Laboratory data

composition, source, effective paramagnetic moment [μB]
"YbC2 (for Yb, 70 to 400 K)", measured, 3.69
"GdRu4P12 (Im-3, filled skutterudite, for Gd)", measured, 8.04
"Nd2S3 (α, for Nd, 298 K)", measured, 3.31
"ErRhSi (Pnma, TiNiSi type, for Er)", measured, 9.54
"EuRu4Sb12 (Im-3, filled skutterudite, for Eu)", measured, 7.2
K2MoOCl5 (for Mo), measured, 1.67
"Tb2O1.6F0.4Bi (polycrystal, nominal 20% F on O site, for Tb)", measured, 9.71
"FeGe2 (I4/mcm, C16 (CuAl2 type), for Fe)", measured, 2.1
Li3FeF6 (for Fe), measured, 5.87
NiTiO3 (for Ni), measured, 3.15
K2RuCl5 (for Ru), measured, 1.8
"GdAu3 (Pmmn, polycrystal, TiCu3 type, Curie-Weiss fit 200-300 K, for Gd, 200 to 300 K)", measured, 7.64
"LiMnPO4 (Pnma, orthorhombic, for Mn)", measured, 5.2
"Pd0.9465Mn0.0535 (polycrystal, fit up to 40 K, for Mn)", measured, 7.3
"Pb0.98Mn0.02Te (Fm-3m, NaCl type, Curie-Weiss fit 300 to 650 K, for Mn)", measured, 5.1
"NiS2 (Pa-3, vaesite, fit to data up to about 1000 K, for Ni)", measured, 3.19
K2FeO4 (for Fe), measured, 3.06
"Cs2CoCl4 (for Co, along principal axis 3, 83.8 K)", measured, 4.29
"Nd3Co11B4 (P6/mmm, for Co)", measured, 2.2
"K2VF6 (average over temperature range, for V, 90 to 295 K)", measured, 1.99
"TmAs (approximate, for Tm)", measured, 7.6
"Cs3Fe2Cl9 (α, from Curie-Weiss law, for Fe)", measured, 6.03
"Cr(ClO4)2(H2O)6 (for Cr, 95 K)", measured, 4.98
ErNi2Si2 (for Er), measured, 9.58